LiTaO3 (at 633 nm, trigonal, r33) | measured | Pockels coefficient 35 pm/V
K0.95Li0.05Ta0.22Nb0.78O3 (at 633 nm, tetragonal, effective r_c = r33 - (no/ne)^3 r13, low frequency, 298 K) | measured | Pockels coefficient 58.5 pm/V
GaAs (at 10600 nm) | measured | Pockels coefficient 1.51 pm/V
LiTaO3 (at 632.8 nm, r13, unclamped, near-stoichiometric Li/Ta=0.992) | measured | Pockels coefficient 9.2 pm/V
Bi12SiO20 (longitudinal effect) | measured | Pockels coefficient 5 pm/V
KNbO3 (at 632.8 nm, orthorhombic mm2, r42, clamped) | measured | Pockels coefficient 360 pm/V
BaTiO3 (at 633 nm, r13, clamped (high frequency)) | measured | Pockels coefficient 8 pm/V
LiNbO3 (at 633 nm, unclamped) | measured | Pockels coefficient 31.5 pm/V
LiNbO3 (at 500 nm, r51) | measured | Pockels coefficient 28 pm/V
NH4H2AsO4 (tetragonal (-42m), r63) | measured | Pockels coefficient 9.2 pm/V
KNbO3 (at 632.8 nm, r51, unclamped, 298 K) | measured | Pockels coefficient 120 pm/V
LiTaO3 (ferroelectric, 3m, r13, clamped) | measured | Pockels coefficient 7 pm/V
BaB2O4 (beta, r22 (r_yyy), unclamped, magnitude) | measured | Pockels coefficient 2.5 pm/V
LiNbO3 (at 633 nm, r51, 298 K) | measured | Pockels coefficient 28 pm/V
(NH4)2Cd2(SO4)3 (at 546 nm, r41, unclamped) | measured | Pockels coefficient 0.7 pm/V
Bi4(GeO4)3 (at 630 nm, cubic (-43m), r41) | measured | Pockels coefficient 1 pm/V
KNbO3 (orthorhombic perovskite, r42) | measured | Pockels coefficient 380 pm/V
Ba2NaNb5O15 (at 633 nm, orthorhombic, r13, low frequency (0 MHz)) | measured | Pockels coefficient 15 pm/V
LiNbO3 (at 630 nm, r22, low frequency) | measured | Pockels coefficient 6.8 pm/V
LiTaO3 (r51, unclamped) | measured | Pockels coefficient 15 pm/V
LiTaO3 (at 633 nm, trigonal 3m, r13, clamped) | measured | Pockels coefficient 6.5 pm/V
Pb0.92La0.08(Zr0.65Ti0.35)0.98O3 (film, effective rc = r33-(n13/n33)^3 r13, (100)-oriented film on SrTiO3) | measured | Pockels coefficient 0 pm/V
KNbO3 (at 633 nm, orthorhombic, r13, at 1 kHz, 298 K) | measured | Pockels coefficient 28 pm/V
LiNbO3 (at 633 nm, r33, high frequency, clamped) | measured | Pockels coefficient 30.8 pm/V
BaTiO3 (tetragonal, r42, clamped, 293 K) | measured | Pockels coefficient 820 pm/V
ZnO (at 633 nm, largest component) | measured | Pockels coefficient 2.6 pm/V
Ba0.5Sr1.5K0.5Na0.5Nb5O15 (r51) | measured | Pockels coefficient 500 pm/V
BaTiO3 (P4mm, tetragonal, r42, clamped) | measured | Pockels coefficient 820 pm/V
CdTe (r41, unclamped (low frequency), 298 K) | measured | Pockels coefficient 6.8 pm/V
InP (F-43m, at 1208 nm, zincblende, r41, unclamped (constant stress)) | measured | Pockels coefficient -1.49 pm/V
LiNbO3 (at 632.8 nm, r22, unclamped, 298 K) | measured | Pockels coefficient 6.81 pm/V
CdS (at 3390 nm, hexagonal 6mm, r51, unclamped) | measured | Pockels coefficient 2 pm/V